composition, source, thermal conductivity [W/(m K)]
CrN, experimental, 13
"Nb (polycrystal, annealed, 873 K)", experimental, 62
"Ni (99.94% pure, 773 K)", experimental, 62
"Cu (natural crystal, strongly purity dependent, 20.6 K)", experimental, 8540
"Te (undoped, 298 K)", experimental, 3
"Ni0.78Cr0.22 (approximate; composition converted from weight percent, 973 K)", experimental, 23
Ge (273 K), experimental, 67
K (273 K), experimental, 98
"Al2SiO4F2 (topaz, along c)", experimental, 18
ThO2 (ceramic), experimental, 9.2
"VB2 (ceramic, 300 K)", experimental, 42
"U (polycrystal, 200 K)", experimental, 25
"ZnO (hexagonal, mean over a and c axes, impurities below 2.5e18 cm-3, 80 K)", experimental, 260
"TiN (film, 293 K)", experimental, 20
NaCl (273 K), experimental, 6.1
KH2PO4 (250 K), experimental, 2
"HfO2 (monoclinic, 311 K)", experimental, 1.7
"MgSiO3 (enstatite, 293 K)", experimental, 4.3
"SiO2 (amorphous, high purity, 300 K)", experimental, 1.4
"Al2O3 (ceramic, alumina of density 3.8 g/cm3, not fully dense)", experimental, 29
"ZrNiSn (half-Heusler, 298 K)", experimental, 11
ZrC (fcc), experimental, 20
"Bi0.975Cu0.975SeO (total, Bi/Cu dual vacancies, 300 K)", experimental, 0.63
"BiCuSeO (lattice part, undoped, electronic part subtracted via Wiedemann-Franz, 923 K)", experimental, 0.32